## WO2.72 (monoclinic, 0 K)
Measured results
cohesive energy: 6.4045 eV per atom

## F (monoclinic)
Measured results
cohesive energy: 0.84 eV per atom